composition & method & band gap [eV] \\
\hline
AgGaTe2 (electroreflectance, 300 K) & experiment & 1.32 \\
Tl3AsS4 (Pnma) & experiment & 1.8 \\
SrBi2O6 (P-31m, PbSb2O6 type) & experiment & 1.93 \\
La0.5Na0.5TiO3 (perovskite) & experiment & 3.29 \\
CdSnP2 (1.7 K) & experiment & 1.24 \\
ZnIn2Te4 (indirect, unpolarized, reflection, 85 K) & experiment & 1.41 \\
ZnGeAs2 (direct, 298 K) & experiment & 1.15 \\
CdSe & experiment & 1.75 \\
Cs3Sb (direct) & experiment & 1.6 \\
InSb (F-43m, zincblende, 0 K) & experiment & 0.23 \\
RbI (Fm-3m, NaCl structure) & experiment & 6.3 \\
Bi2S3 (0 K) & experiment & 1.45 \\